Laboratory data

- Tl4Ge4Se10 (C2/c, Tl4Ge4S10 type, X-ray density): density (experimental) 6 g/cm³
- Cu3As (I-43d, domeykite, calculated from cell): density (experimental) 8 g/cm³
- Al2Si2O5(OH)4 (kaolinite): density (experimental) 2.6 g/cm³
- Mo (listed as specific gravity): density (experimental) 10 g/cm³
- RhI3 (monoclinic): density (experimental) 6.4 g/cm³
- Ag2S (P21/c, acanthite, X-ray density): density (experimental) 7.2 g/cm³
- NaAlSi3O8 (albite, natural mineral, Ab99An1, 298 K): density (experimental) 2.6 g/cm³
- MgCO3 (R-3c, magnesite, 299 K): density (experimental) 3 g/cm³
- Li3InO3 (P-3c1, X-ray density): density (experimental) 4.4 g/cm³
- MnF2 (P42/mnm, rutile, X-ray density, 298 K): density (experimental) 3.9 g/cm³
- Fe (99.98% pure): density (experimental) 7.8 g/cm³
- NaNO3 (R-3c, calcite type, 293 K): density (experimental) 2.3 g/cm³
- NaCa2Fe5Mg(PO4)6(H2O)2 (wicksite): density (experimental) 3.5 g/cm³
- CuI (F-43m, zincblende): density (experimental) 5.7 g/cm³
- Ru (bulk material): density (experimental) 12 g/cm³
- Ag0.949Pd0.051: density (experimental) 10 g/cm³
- Cr4Si4Al13 (F-43m, α-(AlCrSi), cubic): density (experimental) 3.4 g/cm³
- LiMnO4(H2O)3 (hexagonal, 298 K): density (experimental) 2.1 g/cm³
- ThS (Fm-3m, NaCl type, X-ray density): density (experimental) 9.5 g/cm³
- ReI3: density (experimental) 6.4 g/cm³
- NaF (Fm-3m, halite type, X-ray density): density (experimental) 2.8 g/cm³
- Fe2O3 (maghemite (γ)): density (experimental) 4.9 g/cm³
- ZnCO3 (298 K): density (experimental) 4.3 g/cm³
- Os (hcp, 293 K): density (experimental) 23 g/cm³
- P2O5 (crystalline): density (experimental) 2.7 g/cm³
- Li7SiPS8 (tetragonal, X-ray density): density (experimental) 1.9 g/cm³
- CdTiO3 (R-3, ilmenite): density (experimental) 5.8 g/cm³
- MgO (theoretical (full) density): density (experimental) 3.6 g/cm³
- Be (α, hexagonal): density (experimental) 1.8 g/cm³
- KMg3AlSi3O10(OH)2 (phlogopite, natural crystal, 298 K): density (experimental) 2.8 g/cm³
- ZnO (pigment, from specific gravity): density (experimental) 5.7 g/cm³
- Na2HAsO4(H2O)7 (P21/c): density (experimental) 1.9 g/cm³